{"formula": "ZrFe1.8Al0.2 (Fd-3m, C15 (MgCu2 type))", "source": "lab-measured", "magnetic order": "ferromagnetic"}
{"formula": "Ba2MnWO6", "source": "lab-measured", "magnetic order": "antiferromagnetic"}
{"formula": "TbVO3 (distorted perovskite, C-type V order, weak ferromagnetic component)", "source": "lab-measured", "magnetic order": "antiferromagnetic"}
{"formula": "NdNiO3 (perovskite)", "source": "lab-measured", "magnetic order": "antiferromagnetic"}